Na (heat of atomization, 300 K) | measured | cohesive energy 25.9 kcal/mol
TlI (Pm-3m, CsCl type) | measured | cohesive energy 98.9 kcal/mol
InAs | measured | cohesive energy 130 kcal/mol
Rn | measured | cohesive energy 4.66 kcal/mol
Be (heat of atomisation at 298 K, 298 K) | measured | cohesive energy 78.2 kcal/mol
Mg (enthalpy of atomization at 298.15 K, 298 K) | measured | cohesive energy 34.29 kcal/mol
Re (298 K) | measured | cohesive energy 185.4 kcal/mol
TiO2 (298 K) | measured | cohesive energy 436 kcal/mol